composition	hole mobility (measured) [m²/(V s)]
InAs	0.01
InSb	0.12
GaAs (F-43m, zincblende, highest reported value, Hall, 300 K)	0.04
InSb (intrinsic, 298 K)	0.125
GaAs (F-43m, zincblende, highest value, Hall, 300 K)	0.04
AlSb (intrinsic, 300 K)	0.04
CdTe (intrinsic, 300 K)	0.007
InSb (light holes, 295 K)	3
Si (Fd-3m, diamond, lattice mobility, 298 K)	0.04
Te	0.11
GaP (F-43m, zincblende, highest reported value, Hall, 300 K)	0.015
GaSb (298 K)	0.14